Laboratory data

According to lab measurements, PbSO4 (Pnma, at 656.3 nm, anglesite, greatest principal value, 293 K) has a refractive index of 1.9.
In the laboratory, Cu2O(SO4) (at 589 nm, dolerophanite, single value listed) shows a refractive index of 1.8.
According to lab measurements, MnTiO3 (at 589 nm, pyrophanite, relative to air, along c) has a refractive index of 2.2.
In the laboratory, InSb (at 5000 nm) shows a refractive index of 4.1.